The valence and conduction bands of NaEr(MoO4)2 are separated by 3.69 eV.

BaCrO4 possesses a gap of 2.63 eV.